In the laboratory, RbI (6-coordinate) shows a bulk modulus of 11.3 GPa.